The band gap in La₄FeSb₂S₁₀ amounts to approximately 1.0 eV. Na₂La₂Ti₃O₁₀ has a 3.5 eV band gap.